Ni0.8869V0.1131 by measurement -> Curie temperature 19 K
ThCo2Ge2 (I4/mmm, polycrystal, ThCr2Si2 type, Co moments) by measurement -> Curie temperature 120 K
TbFeAl (P63/mmc, MgZn2 type) by measurement -> Curie temperature 195 K
SmFeNi3B by measurement -> Curie temperature 404 K
Gd0.8Dy0.2Ni5 by measurement -> Curie temperature 37.5 K
AlCMn3 by measurement -> Curie temperature 288 K
ErRh4B4 (on cooling, first-order with hysteresis) by measurement -> Curie temperature 0.93 K
EuB6 (single transition seen in early studies) by measurement -> Curie temperature 13 K
Co (crystalline) by measurement -> Curie temperature 1403 K
Sr2FeMoO6 (P4/mmm, double perovskite) by measurement -> Curie temperature 436 K
Pb3Fe2WO9 (perovskite, ferrimagnetic, B-site locally 1:1 ordered) by measurement -> Curie temperature 383 K
Fe1.67Sn (P63/mmc, B8_2) by measurement -> Curie temperature 553 K
Mn2VAl (Fm-3m, L2_1 Heusler) by measurement -> Curie temperature 730 K
Ni0.98Al0.02 by measurement -> Curie temperature 593 K
BaAl2Fe10O19 by measurement -> Curie temperature 618 K
MnSb by measurement -> Curie temperature 590 K
Mn5Ge3 (film, epitaxial film on Ge(111)) by measurement -> Curie temperature 297 K
CrI3 (two-dimensional, atomically thin layer) by measurement -> Curie temperature 45 K
La0.80Ca0.20MnO3 (orthorhombic perovskite) by measurement -> Curie temperature 198 K
SrRuO3 (film, compressively strained on (001) SrTiO3) by measurement -> Curie temperature 128 K
YbNi4P2 (P42/mnm, polycrystal, ZrFe4Si2 type) by measurement -> Curie temperature 0.17 K
Ni0.89V0.11 (extrapolated from high-field data) by measurement -> Curie temperature 14 K
YCo8.5V3.5 (I4/mmm, ThMn12 type) by measurement -> Curie temperature 77 K
Ge0.99Mn0.01Te by measurement -> Curie temperature 2.3 K